- BaNiTb2O5: unit cell (measured) a = 3.78 Å, b = 5.8 Å, c = 11.41 Å
- Ti3S4 (TiP type, approximate composition): unit cell (measured) a = 3.43 Å, c = 11.44 Å
- Ti3GeC2 (MAX phase): unit cell (measured) a = 3.08 Å, c = 17.76 Å
- Sr(Cd0.33Nb0.67)O3 (perovskite): unit cell (measured) a = 4.09 Å
- EuCl2 (powder, PbCl2 type, Pbnm setting, 298 K): unit cell (measured) b = 7.54 Å
- Zr (β, bcc, phase stable above 862 °C): unit cell (measured) a = 3.61 Å
- Er (P63/mmc, α, hcp): unit cell (measured) a = 3.56 Å, c = 5.59 Å
- CoAl2O4 (Fd-3m, spinel): unit cell (measured) a = 8.08 Å
- NaHSi2O5(H2O)3 (kanemite, orthorhombic, synthetic, Pbcn setting): unit cell (measured) a = 4.95 Å, b = 20.51 Å, c = 7.28 Å
- NaNH2BH3 (orthorhombic): unit cell (measured) b = 14.65 Å
- V2C (β, hexagonal): unit cell (measured) c = 4.58 Å
- Eu2TeO6 (A-type RE2TeO6, orthorhombic): unit cell (measured) a = 5.34 Å, b = 9.19 Å, c = 10.08 Å
- Rb2TaCl6 (tetragonal): unit cell (measured) a = 10.67 Å, c = 9.07 Å
- SrFe2As2 (I4/mmm, ThCr2Si2 type, 250 K): unit cell (measured) a = 3.93 Å, c = 12.32 Å
- FeS2 (Pa-3, pyrite): unit cell (measured) a = 5.44 Å
- NpO2 (Fm-3m, fluorite type): unit cell (measured) a = 5.43 Å
- Mn3O4 (tetragonally distorted spinel, pseudo-cubic spinel cell, 723 K): unit cell (measured) a = 8.15 Å, c = 9.47 Å
- RbC60 (Fm-3m, NaCl type, 465 K): unit cell (measured) a = 14.07 Å
- InFeZn9O12 (R-3m, (1,9)-type): unit cell (measured) a = 3.27 Å, c = 88.41 Å
- K3V(CN)5NO(H2O)2: unit cell (measured) a = 15.5 Å, b = 7.14 Å, c = 11.67 Å
- Cr3Se4 (powder, monoclinic distorted NiAs type, 57.1 at.% Se, presumed monoclinic cell): unit cell (measured) a = 6.31 Å, b = 3.61 Å
- Mn (α): unit cell (measured) a = 8.91 Å
- Lu2Ni3B6 (298 K): unit cell (measured) a = 7.63 Å, b = 8.62 Å, c = 3.44 Å
- C70 (orthorhombic low-temperature modification): unit cell (measured) a = 10.02 Å, b = 17.35 Å, c = 18.53 Å
- Mg3P2 (cubic, anti-Mn2O3 type): unit cell (measured) a = 12.03 Å
- AcH2 (Fm-3m, CaF2 type, composition AcH2+x, x not established): unit cell (measured) a = 5.67 Å
- Zn(NH3)6I2 (Fm-3m, K2PtCl6 type): unit cell (measured) a = 10.96 Å
- CuInSe2 (I-42d, chalcopyrite): unit cell (measured) a = 5.78 Å
- RbI (Fm-3m, rocksalt): unit cell (measured) a = 7.32 Å
- Er2TeO6 (hexagonal): unit cell (measured) a = 10.42 Å, c = 9.9 Å
- WO3 (monoclinic (room-temperature), phase stable from 17 to 310 C, 298 K): unit cell (measured) a = 7.31 Å, b = 7.54 Å, c = 7.69 Å
- Mg0.25Mn0.75Fe2O4 (Fd-3m, ceramic, spinel, quenched from 1000 C): unit cell (measured) a = 8.48 Å